Measured properties

Experiment gives Fe (Im-3m, α, 298.15 K) a standard entropy of 27.32 J/(mol K).
Experiments find that ZnWO4 (monoclinic, 298 K) has a standard entropy of 130.1 J/(mol K).
Experiment gives KCN a standard entropy of 134.32 J/(mol K).
Experiment gives CaF2 (α, 298 K) a standard entropy of 68.86 J/(mol K).
Experiments find that NaCN (298 K) has a standard entropy of 125 J/(mol K).
Experiments find that Se (α, standard reference state, 298.15 K) has a standard entropy of 42.442 J/(mol K).
Experiments find that KAlSi3O8 (microcline, 298.15 K) has a standard entropy of 216 J/(mol K).
Experiments find that Gd (P63/mmc, hcp, 298 K) has a standard entropy of 66.4 J/(mol K).
Experiments find that B4C (R-3m, trigonal, 298 K) has a standard entropy of 27.1 J/(mol K).
Experiments find that FeCO3 (siderite, 298 K) has a standard entropy of 93.3 J/(mol K).
Experiment gives NaAlSi3O8 (high albite, 298 K) a standard entropy of 229 J/(mol K).
Experiments find that AgSCN (298 K) has a standard entropy of 131 J/(mol K).
Experiments find that TiAl3 (298 K) has a standard entropy of 94.6 J/(mol K).
Experiment gives PbO (yellow, 298 K) a standard entropy of 69.5 J/(mol K).
Experiment gives Pb3O4 (tetragonal, 298 K) a standard entropy of 211.29 J/(mol K).
Experiments find that SnO2 (298 K) has a standard entropy of 49 J/(mol K).
Experiment gives V2C (298 K) a standard entropy of 59.83 J/(mol K).
Experiments find that Al2SiO5 (andalusite, 298 K) has a standard entropy of 91.4 J/(mol K).
Experiment gives As (gray arsenic, 298 K) a standard entropy of 35.1 J/(mol K).
Experiments find that In2Se3 (α, 298.15 K) has a standard entropy of 203.1 J/(mol K).
Experiments find that CaMgSi2O6 (clinodiopside, 298 K) has a standard entropy of 143.1 J/(mol K).
Experiment gives CaSi (Cmcm, orthorhombic, 298.15 K) a standard entropy of 45.19 J/(mol K).
Experiments find that PtS2 (P-3m1, 298 K) has a standard entropy of 74.6 J/(mol K).
Experiment gives VF3 (298 K) a standard entropy of 97 J/(mol K).
Experiments find that InBr3 has a standard entropy of 167 J/(mol K).
Experiment gives ZnO (298 K) a standard entropy of 43.53 J/(mol K).
Experiment gives Ca4Al2Fe2O10 (298 K) a standard entropy of 326.4 J/(mol K).
Experiment gives YCl3(H2O)6 (monoclinic) a standard entropy of 372 J/(mol K).
Experiment gives BeAl2O4 (orthorhombic, 298 K) a standard entropy of 66.3 J/(mol K).
Experiments find that Sn (white tin, 298 K) has a standard entropy of 51.55 J/(mol K).
Experiment gives TlCl3 (298 K) a standard entropy of 152.4 J/(mol K).
Experiments find that Rb (298 K) has a standard entropy of 76.77 J/(mol K).